Laboratory data

composition & method & unit cell \\
\hline
MnFe2O4 & experiment & a = 8.51 Å \\
Zr(BH4)4 (P-43m, cubic) & experiment & a = 5.86 Å \\
KCl (300 K) & experiment & a = 6.29 Å \\
O (α, low-temperature solid) & experiment & a = 5.403 Å, b = 3.429 Å, c = 5.086 Å \\
YBa2Cu3O7 (powder, 16O-enriched, before gas exchange, near full oxygenation) & experiment & a = 3.818 Å, b = 3.886 Å, c = 11.679 Å \\
SrTiO3 (substrate) & experiment & a = 3.905 Å \\
CdS (β) & experiment & a = 5.818 Å \\
Sb (301 K) & experiment & a = 4.308 Å, c = 11.274 Å \\
Al2S3 (wurtzite) & experiment & a = 3.579 Å, c = 5.829 Å \\
Fe1.74Ti1.26O5 (pseudobrookite) & experiment & a = 9.787 Å, b = 9.965 Å, c = 3.734 Å \\
PmPO4 (monazite) & experiment & a = 6.72 Å, b = 6.89 Å, c = 6.36 Å \\
Pb5Si8O21 & experiment & a = 9.123 Å, b = 11.807 Å, c = 16.268 Å \\